Experimental results

According to lab measurements, Sr0.50Ba0.50Nb2O6 (tungsten bronze) has a ferroelectric Curie temperature of 130 °C.
In the laboratory, Pb2ScTaO6 (perovskite, diffuse transition, permittivity maximum) shows a ferroelectric Curie temperature of 14 °C.